In the laboratory, Ca3.7K0.13Na1.3Al8.9Si27.1O72(H2O)24.8 (heulandite, natural sample) shows a unit cell of a = 17.671 Å, b = 17.875 Å, c = 7.412 Å.
In the laboratory, Fe (bcc, 298 K) shows a unit cell of a = 2.86 Å.
According to lab measurements, Er2S3 (δ) has a unit cell of a = 17.404 Å, b = 3.978 Å, c = 10.092 Å.
According to lab measurements, Ta3N5 has a unit cell of a = 3.886 Å, b = 10.212 Å, c = 10.262 Å.